formula, source, superconducting temperature [K]
"Bi2Sr2CaCu2O8 (Bi2212, doped with 1.6% Co on Cu sites)", measured, 57
Bi2Sr2CaCu2O8, measured, 94
"Nb3Sn0.56Ge0.44 (Pm-3n, Cr3Si type)", measured, 6.8
CHf0.5Mo0.5, measured, 3.4